In the laboratory, SiO2 (amorphous, fused silica, 298 K) shows a linear thermal expansion coefficient of 0.4 10⁻⁶/K.